Experimental results

Researchers measured Al2O3 (ceramic, 99 wt% Al2O3, 298 to 973 K) and found that its linear thermal expansion coefficient is 8 10⁻⁶/K. When Y2Mo3O12 (undoped, after release of crystal water) is measured, the linear thermal expansion coefficient is -8.9 10⁻⁶/K. Researchers measured Dy2O3 (Ia-3, C-type rare earth, approximate common value for several sesquioxides, 933 to 1803 K) and found that its linear thermal expansion coefficient is 9.4 10⁻⁶/K. Researchers measured TiC (cubic) and found that its linear thermal expansion coefficient is 7.7 10⁻⁶/K. When Mn (298 K) is measured, the linear thermal expansion coefficient is 23 10⁻⁶/K. When Ag2Al (powder, along c, 200 K) is measured, the linear thermal expansion coefficient is 13 10⁻⁶/K. When Y3Fe4Al1O12 (polycrystal, 298 K) is measured, the linear thermal expansion coefficient is 8.4 10⁻⁶/K. When NbC (fcc) is measured, the linear thermal expansion coefficient is 6.6 10⁻⁶/K. When Si (296 K) is measured, the linear thermal expansion coefficient is 2.8 10⁻⁶/K. When Cu0.706Zn0.294 (polycrystal, nominal 70Cu-30Zn brass, taken as weight percent, approximate, 298 K) is measured, the linear thermal expansion coefficient is 19 10⁻⁶/K. Researchers measured Be12Ta (provisional recommended values, ±10%, 1700 K) and found that its linear thermal expansion coefficient is 18 10⁻⁶/K. When TiC is measured, the linear thermal expansion coefficient is 8.1 10⁻⁶/K.